composition & method & unit cell \\
\hline
Po (cubic) & experiment & a = 3.36 Å \\
HgSe (cubic) & experiment & a = 6.084 Å \\